| formula | refractive index, measured |
|---|---|
| NaK3FeCl6 (at 589 nm, rinneite, single listed index) | 1.6 |